| formula | defect level below the conduction band [eV], experimental |
|---|---|
| SiC (P63mc, film, 4H, EH6/7 centre, for C vacancy) | 1.6 |
| Si (acceptor, -/0 transition, for vacancy-Sb pair (E centre)) | 0.39 |
| SiC (P63mc, film, 4H, Z1/2 centre, n-type epitaxial layer, for C vacancy) | 0.67 |
| GaN (for Fe) | 0.4 |
| Si (n-type, introduced by TiW sputter deposition, for VO complex (A-centre)) | 0.17 |
| Ge (shallow donor, for Li) | 0.0095 |
| ZnS (Co2+ 4A2 ground state, Zn site; literature values disagree, for Co) | 2.5 |
| Ge (triple acceptor, second level, substitutional, for Au) | 0.2 |
| Si (deep donor E3', bond-centred hydrogen (AA9 centre), for H) | 0.16 |
| Si (0/+ transition, emission activation energy, for Mn) | 0.42 |
| SiC (F-43m, 3C, donor, for V, 300 K) | 0.66 |
| Si (electron-irradiated, for phosphorus-vacancy pair) | 0.46 |
| GaN (acceptor, Mn3+/2+ level, lattice relaxation included, corrected for Burstein-Moss shift, for Mn) | 1.7 |
| CdTe (hydrogenic donor, infinite dilution, for In) | 0.014 |
| GaP (deep acceptor, Fe2+ (3d6) to Fe3+ (3d5), Ga site, optical threshold, for Fe) | 1.5 |
| SiC (4H, EH6 centre, donor, n-type 20 um epilayer, for C vacancy) | 1.3 |
| Si (donor, thermal ionization energy, for P) | 0.044 |
| Lu3Al5O12 (garnet, electron trap, thermal depth, Ce-doped, 147 K TSL peak, for Lu antisite on Al site) | 0.29 |
| Si (donor, electron trap, for oxygen thermal donor) | 0.07 |
| Ge (second acceptor level (2-/-) of E centre, free energy of ionisation, for Sb-vacancy pair, 220 K) | 0.21 |
| GaN (Fe-related trap, for Fe) | 0.5 |
| Si (acceptor E2 level, n-type P-doped, plastically deformed 1.4%, for dislocation) | 0.4 |
| Si (trap E170', apparent activation energy, for TiH2 complex) | 0.37 |
| GaP (donor, first electron, P site, optical threshold, approximate, for O) | 0.9 |